compound, source, defect level below the conduction band [meV]
"GaAs (donor, Ga site, low temperature, for C)", experimental, 5.913
"SiC (P63mc, 6H, donor, level D2, for N)", experimental, 130
"GaP (isoelectronic trap, electron binding energy, ground state, for N-N pair, NN2 (200))", experimental, 113
"C (Fd-3m, film, diamond, donor, thermal activation energy of electron concentration, approximate, for P)", experimental, 600